Experiment gives MnCO3 (R-3c, calcite, approximate) a Néel temperature of 32 K. Experiments find that MnAu3 has a Néel temperature of 150 K. Experiment gives (Mn0.96Ga0.04)2O3 (upper magnetic transition TN1) a Néel temperature of 67 K. Experiment gives Fe2O3 (Cr2O3 type) a Néel temperature of 950 K. Experiment gives Mn0.9Li0.1Se a Néel temperature of 71 K. Experiments find that MnPS3 has a Néel temperature of 82 K. Experiment gives ErFeO3 (orthorhombic perovskite) a Néel temperature of 620 K. Experiments find that EuSe (metamagnetic) has a Néel temperature of 4.6 K. Experiments find that FeMn (fcc) has a Néel temperature of 510 K. Experiments find that TmFe6Ge6 has a Néel temperature of 465 K. Experiments find that MnO has a Néel temperature of 118 K. Experiments find that CeC2 (tetragonal) has a Néel temperature of 33 K. Experiment gives Pr0.667Ca0.333MnO3 (zero field, CE-type order, canted below about 50 K) a Néel temperature of 160 K. Experiments find that MnSi (P213, B20, helical spin density wave) has a Néel temperature of 29 K. Experiment gives Er0.9Tb0.1 (basal plane component orders (helix); c-axis component orders at 72 K) a Néel temperature of 97 K. Experiments find that YBa2Cu3O6.3 has a Néel temperature of 260 K. Experiment gives PrB6 a Néel temperature of 7 K. Experiments find that TbVO4 has a Néel temperature of 0.51 K. Experiment gives LaMnO3 (orthorhombic distorted perovskite, small Mn4+ content, below 5%) a Néel temperature of 150 K. Experiments find that GdBa2Cu3O7 (oxygen content 7-y) has a Néel temperature of 2.2 K. Experiments find that LuCrO3 (perovskite) has a Néel temperature of 112 K. Experiments find that Fe2O3 (approximate) has a Néel temperature of 950 K. Experiments find that CeAl2Ga2 (I4/mmm, ThCr2Si2 type) has a Néel temperature of 9 K. Experiments find that CoCl2 has a Néel temperature of 25 K. Experiment gives DyFeO3 (Pnma, orthorhombic Pbnm perovskite, ordering of Fe spins, canted, approximate, for Fe) a Néel temperature of 645 K. Experiment gives Co0.4Mn0.4Fe0.2 a Néel temperature of 345 K. Experiment gives Ce3Pd20Si6 (Fm-3m, Cr23C6 type, lower of two transitions, sample dependent) a Néel temperature of 0.23 K. Experiment gives (NH4)2FeF5 (β) a Néel temperature of 13 K. Experiment gives K2RuCl5(H2O) a Néel temperature of 4 K. Experiments find that UPt3 (hexagonal, small-moment order, approximate, not seen by NMR, muSR or thermodynamics) has a Néel temperature of 6 K. Experiment gives TbNiAl (P-62m, ZrNiAl type) a Néel temperature of 47 K. Experiments find that Gd0.1Y0.9 has a Néel temperature of 59 K.